Laboratory data

In the laboratory, Co (P63/mmc, hcp, 523 K) shows an elastic constant C33 of 339 GPa. In the laboratory, Be3Al2Si6O18 (beryl, 298 K) shows an elastic constant C33 of 278 GPa. According to lab measurements, Zr (P63/mmc, hcp) has an elastic constant C33 of 165 GPa. In the laboratory, NaNO2 (orthorhombic) shows an elastic constant C33 of 64 GPa. According to lab measurements, Ag3AsS3 (R3c, proustite, effective constant from density times velocity squared along [0001]) has an elastic constant C33 of 36 GPa. According to lab measurements, ZrSiO4 (I41/amd, zircon, nonmetamict) has an elastic constant C33 of 490 GPa. According to lab measurements, Cd (300 K) has an elastic constant C33 of 51 GPa. According to lab measurements, LaF3 (298 K) has an elastic constant C33 of 222 GPa.